Experiments find that ZnSe (F-43m, zincblende) has a band gap of 2.8 eV.
Experiments find that PbS (300 K) has a band gap of 0.4 eV.
Experiment gives AlAs (zincblende, indirect, X valley) a band gap of 2.2 eV.
Experiments find that InP (F-43m, sphalerite, at Γ) has a band gap of 1.4 eV.
Experiments find that In0.49Ga0.51P has a band gap of 1.8 eV.
Experiments find that BiOI (P4/nmm, matlockite (PbFCl type), approximate) has a band gap of 1.8 eV.
Experiments find that ZnSnAs2 (direct, 298 K) has a band gap of 0.7 eV.
Experiments find that CdS (P63mc, wurtzite, 300 K) has a band gap of 2.5 eV.